Experimental results

According to lab measurements, FeTiO3 (R-3, ilmenite, for Ti-O) has a bond length of 1.9 Å.
In the laboratory, KTcO4 (scheelite, for Tc-O) shows a bond length of 1.7 Å.
In the laboratory, Pr117Co57Sn112 (Fm-3m, powder, for Co-Sn) shows a bond length of 2.4 Å.
According to lab measurements, MgF2 (P42/mnm, rutile, for Mg-F) has a bond length of 2 Å.
According to lab measurements, Cu3N (Pm-3m, for Cu-Cu) has a bond length of 2.7 Å.
According to lab measurements, Co (to 6 neighbours in same close-packed layer, for Co-Co, 298 K) has a bond length of 2.5 Å.
According to lab measurements, GdMo6S8 (R-3, Chevrel phase, average of two intracluster distances, for Mo-Mo) has a bond length of 2.7 Å.
In the laboratory, SiO2 (Cc, α-tridymite, Si6 site, mean over SiO4 tetrahedron, for Si-O) shows a bond length of 1.6 Å.
According to lab measurements, K3Na(CrO4)2 (P-3m1, shortest K-O, for K-O) has a bond length of 2.6 Å.
In the laboratory, Sn (four-coordinated (tetrahedral) form, for Sn-Sn) shows a bond length of 2.8 Å.
According to lab measurements, (NH4)2SO4 (paraelectric, N(2)-H(7), for N-H, 298 K) has a bond length of 0.98 Å.
In the laboratory, SbCl3 (for Sb-Cl) shows a bond length of 2.4 Å.